[experimental] Ca4Bi6O13 (298.15 K): heat capacity = 504.1 J/(mol K)
[experimental] CaMg(CO3)2 (dolomite, 298 K): heat capacity = 157.78 J/(mol K)
[experimental] In2O3 (298.15 K): heat capacity = 92 J/(mol K)
[experimental] Zr (mean over 0-100 C, 273 to 373 K): heat capacity = 26.4 J/(mol K)
[experimental] SiO2 (low quartz (α-quartz), 298 K): heat capacity = 44.59 J/(mol K)
[experimental] Al6Si2O13 (ceramic, mullite, 300 K): heat capacity = 327 J/(mol K)
[experimental] MgO (fused, 291 K): heat capacity = 36.8 J/(mol K)
[experimental] Al (approximate): heat capacity = 25.9 J/(mol K)
[experimental] Te (from polynomial fit against temperature, 298 K): heat capacity = 25.734 J/(mol K)
[experimental] SiC (F-43m, β (zincblende)): heat capacity = 28.63 J/(mol K)
[experimental] AlPO4 (298 K): heat capacity = 93.2 J/(mol K)
[experimental] Sc (298 K): heat capacity = 25.56 J/(mol K)
[experimental] Pt (298 K): heat capacity = 26.5 J/(mol K)
[experimental] HgO (298.15 K): heat capacity = 44.05 J/(mol K)
[experimental] La (298.15 K): heat capacity = 26.15 J/(mol K)
[experimental] Co (mean over range, 273 to 373 K): heat capacity = 25.64 J/(mol K)
[experimental] W (293 to 373 K): heat capacity = 26 J/(mol K)
[experimental] CaCl2(H2O)6: heat capacity = 320 J/(mol K)
[experimental] KAlSi3O8 (microcline, 298 K): heat capacity = 190.5 J/(mol K)
[experimental] Re (hexagonal close-packed, 273 to 293 K): heat capacity = 25.41 J/(mol K)
[experimental] Rb2CO3 (298 K): heat capacity = 117.61 J/(mol K)
[experimental] SiC (ceramic, α, sintered, 298 K): heat capacity = 26.8 J/(mol K)
[experimental] V (273 K): heat capacity = 25.6 J/(mol K)
[experimental] Be2C (300 K): heat capacity = 43.35 J/(mol K)
[experimental] Be (polycrystal, commercial purity, 98-99% Be, consolidated powder, 293 K): heat capacity = 17.35 J/(mol K)
[experimental] Pt (at about 50 C, 323 K): heat capacity = 26.1 J/(mol K)
[experimental] Ca (II, 298 K): heat capacity = 26.3 J/(mol K)
[experimental] PbO (red, 298 K): heat capacity = 45.85 J/(mol K)
[experimental] V (from polynomial fit against temperature, 298 K): heat capacity = 25.628 J/(mol K)
[experimental] Co (293 K): heat capacity = 25.2 J/(mol K)
[experimental] B2O3 (amorphous, glass, 298.15 K): heat capacity = 59.6 J/(mol K)
[experimental] BeO (298 K): heat capacity = 25.52 J/(mol K)